Reported measurements

Cu3(CO3)2(OH)2 (azurite, compact material, approximate) by measurement -> density 3.8 g/cm³
NaNO3 (trigonal) by measurement -> density 2.26 g/cm³
Y3Fe27.4V1.6H2.2 (C2/m, powder) by measurement -> density 7.211 g/cm³
GdCl3 (273 K) by measurement -> density 4.52 g/cm³
K2S2O6 (trigonal) by measurement -> density 2.278 g/cm³
In3PS3 (cubic) by measurement -> density 4.99 g/cm³
Zn4Si2O7(OH)2(H2O) (hemimorphite) by measurement -> density 3.44 g/cm³
Mo (polycrystal, drawn wire, 0.05 mm diameter) by measurement -> density 10.22 g/cm³
U (orthorhombic C, 298 K) by measurement -> density 19 g/cm³
Eu (Im-3m, bcc) by measurement -> density 5.3 g/cm³
CaMg(CO3)2 (R-3, dolomite, mineral specific gravity) by measurement -> density 2.85 g/cm³
CaZn2(AsO4)2(H2O) (C2/c, prosperite, measured specific gravity) by measurement -> density 4.31 g/cm³
K2Mg2(SO4)3 (langbeinite, 298 K) by measurement -> density 2.83 g/cm³
Ce2(SeO4)3 (rhombic) by measurement -> density 4.46 g/cm³
HgS (vermilion, artificial pigment) by measurement -> density 8.09 g/cm³
ZnSe (P63mc, wurtzite) by measurement -> density 5.282 g/cm³
ThO2 by measurement -> density 9.85 g/cm³
S (printed as specific gravity, 293 K) by measurement -> density 2.07 g/cm³
H2O (P63/mmc, ice Ih, 250 K) by measurement -> density 0.92 g/cm³
OsO4 (monoclinic, 295 K) by measurement -> density 4.906 g/cm³
Cs2Ta6TiO18 (P-3m1, powder) by measurement -> density 6.93 g/cm³
BaTiO3 (hexagonal) by measurement -> density 5.8 g/cm³
La6(BN3)O6 (orthorhombic, calculated from X-ray cell) by measurement -> density 6.437 g/cm³
C (diamond, CVD diamond) by measurement -> density 3.5 g/cm³
W (fibre or wire) by measurement -> density 19 g/cm³
BaAl2Si2O8 (celsian, specific gravity) by measurement -> density 3.4 g/cm³
WS2 (P63/mmc, 2H, calculated from X-ray cell) by measurement -> density 7.732 g/cm³
Fe (Im-3m, α (bcc), given as specific gravity) by measurement -> density 7.876 g/cm³
Co0.5Fe0.5As2 (safflorite, orthorhombic, 299 K) by measurement -> density 7.459 g/cm³
Cu0.581Ni0.419 by measurement -> density 8.88 g/cm³
MnO2 (298 K) by measurement -> density 5.03 g/cm³
ScBO3 (R-3c, calcite type) by measurement -> density 3.45 g/cm³